In the laboratory, BaSe (extrapolated to infinite wavelength) shows a refractive index of 2.1. In the laboratory, CsCl shows a refractive index of 1.6. According to lab measurements, MgO (at 5000 nm, cubic) has a refractive index of 1.6. According to lab measurements, K2MnF5(H2O) (P21/m, at 620 nm, least principal value) has a refractive index of 1.4. According to lab measurements, KClO4 (orthorhombic) has a refractive index of 1.5. According to lab measurements, SiO2 (amorphous, at 1470 nm, 1101 K) has a refractive index of 1.5. According to lab measurements, Ca4Al6Si6O24CO3 (at 589 nm, meionite (scapolite group), along c) has a refractive index of 1.6. According to lab measurements, Ge (at 125000 nm) has a refractive index of 4.